AlSb | measured | bulk modulus 58 GPa
KCl (isothermal, 300 K) | measured | bulk modulus 17 GPa
Al2O3 (sapphire, 298 K) | measured | bulk modulus 252 GPa
Mg3Al2Si3O12 (pyrope, synthetic sample, K' refined, 300 K) | measured | bulk modulus 171 GPa
Mg2.84Fe0.10Ca0.06Al2Si3O12 (garnet, natural sample, K' fixed at 4, 300 K) | measured | bulk modulus 176 GPa
Na0.62WO3 (perovskite, linear P-V fit) | measured | bulk modulus 119 GPa
Ti3SiC2 | measured | bulk modulus 206 GPa
Au (300 K) | measured | bulk modulus 168 GPa
Na (isothermal, average of several measurements, 299 K) | measured | bulk modulus 6.3 GPa
CsI (from single-crystal elastic constants, 293 K) | measured | bulk modulus 13 GPa
Mg3Al2Si3O12 (Ia-3d, garnet, adiabatic, 298 K) | measured | bulk modulus 175 GPa
Al | measured | bulk modulus 73 GPa
Ca5(PO4)3OH (hydroxyapatite, synthetic) | measured | bulk modulus 88 GPa
Ag (approximate value) | measured | bulk modulus 100 GPa
NaAlSi2O6 (isothermal, approximate composition) | measured | bulk modulus 125 GPa
MgO (isothermal, isotropic average from single-crystal moduli, 300 K) | measured | bulk modulus 162 GPa